Reported measurements

Be (amorphous, film, vapour-quenched onto liquid-He-cooled substrate) | lab-measured | superconducting temperature 8 K
TlBa2Ca3Cu4O11 (tetragonal) | lab-measured | superconducting temperature 125 K
Tl2Ba2CaCu2O8 (annealed under oxygen) | lab-measured | superconducting temperature 107 K
Nb0.9867Ga0.0133 (polycrystal, Nb-base solid solution, drawn wire, 1.0 wt.% Ga) | lab-measured | superconducting temperature 9.3 K